Values from experiment

## Ge2SbInTe5 (trigonal)
Experimental results
unit cell: a = 4.2 Å, c = 17.21 Å